Laboratory data

formula, source, density [g/cm³]
Zr(NO3)4(H2O)5 (triclinic), experimental, 2.11